{"formula": "BaHgO2 (P6322)", "source": "lab-measured", "unit cell": "a = 6.904 Å, c = 11.97 Å"}
{"formula": "Na3V2(PO4)2F3 (powder, Amam setting)", "source": "lab-measured", "unit cell": "a = 9.032 Å, b = 9.047 Å, c = 10.752 Å"}
{"formula": "Ge2As2Te5 (trigonal)", "source": "lab-measured", "unit cell": "a = 4.084 Å, c = 17.01 Å"}
{"formula": "UNiGe2 (polycrystal, CeNiSi2 type, structure type assumed, secondary phase present, 298 K)", "source": "lab-measured", "unit cell": "a = 3.97 Å, b = 16.48 Å, c = 4.08 Å"}
{"formula": "LaAlO3 (R-3c, rhombohedral)", "source": "lab-measured", "unit cell": "a = 5.364 Å, c = 13.11 Å"}
{"formula": "Fe3GaAs (P63/mmc, powder, InNi2 (B8_2) type)", "source": "lab-measured", "unit cell": "a = 4.02 Å, c = 5.03 Å"}
{"formula": "K2CaFe(NO2)6 (J2_1 or related cubic structure)", "source": "lab-measured", "unit cell": "a = 10.21 Å"}
{"formula": "Al23O27N5 (Fd-3m, cubic)", "source": "lab-measured", "unit cell": "a = 7.948 Å"}
{"formula": "RbO2 (tetragonal)", "source": "lab-measured", "unit cell": "a = 6 Å, c = 7.03 Å"}
{"formula": "Y2SiO5 (I2/a setting)", "source": "lab-measured", "unit cell": "a = 10.41 Å, b = 6.721 Å, c = 12.49 Å"}
{"formula": "Rb3PrF7 (cubic, (NH4)3ZrF7 type)", "source": "lab-measured", "unit cell": "a = 9.518 Å"}
{"formula": "MnAl6 (orthorhombic)", "source": "lab-measured", "unit cell": "a = 6.498 Å, b = 7.552 Å, c = 8.87 Å"}
{"formula": "Mo3C2 (hP10)", "source": "lab-measured", "unit cell": "a = 3.01 Å, c = 14.64 Å"}
{"formula": "Nb2.95Ge (Pm-3n, film, A15, CVD film)", "source": "lab-measured", "unit cell": "a = 5.155 Å"}
{"formula": "K2Ba3(P2O7)2", "source": "lab-measured", "unit cell": "a = 5.583 Å, b = 9.42 Å, c = 13.915 Å"}
{"formula": "NH4HSO4", "source": "lab-measured", "unit cell": "a = 14.4 Å, b = 4.591 Å, c = 14.4 Å"}